Values from experiment

Q: What elastic constant C44 has been measured for CdF2 (Fm-3m, fluorite, 295 K)?
A: 22 GPa.

Q: What elastic constant C44 has been measured for HIO3 (293 K)?
A: 18.4 GPa.

Q: What elastic constant C44 has been measured for KBr (fcc, adiabatic, 300 K)?
A: 5.08 GPa.

Q: What elastic constant C44 has been measured for CaF2 (fluorspar, 298 K)?
A: 33.8 GPa.

Task: give the experimental result for Cr (77 K).
Answer: elastic constant C44 103.2 GPa

Q: What elastic constant C44 has been measured for AgMg (beta', 200 K)?
A: 49.4 GPa.

Task: give the experimental result for HgS (cubic).
Answer: elastic constant C44 26.4 GPa

Q: What elastic constant C44 has been measured for K2Pt(CN)4Br0.3(H2O)3 (first sound, protonated, tetragonal, 90 K)?
A: 6.75 GPa.

Task: give the experimental result for NaCl (extrapolated to 0 K, 0 K).
Answer: elastic constant C44 13.4 GPa

Task: give the experimental result for InAs0.91Sb0.09 (F-43m, zinc-blende, 298 K).
Answer: elastic constant C44 38.7 GPa

Q: What elastic constant C44 has been measured for Pr (P63/mmc, α-La type (dhcp))?
A: 13.6 GPa.

Q: What elastic constant C44 has been measured for CoO (cubic, 298 K)?
A: 82.4 GPa.